composition & method & effective paramagnetic moment [μB] \\
\hline
CaCuSi4O10 (polycrystal, linear 50-300 K region extrapolated to 0 K, removing temperature-independent paramagnetism; at 5 kOe, for Cu) & experiment & 1.76 \\
CrBr2(H2O)6 (for Cr, 206.5 K) & experiment & 4.96 \\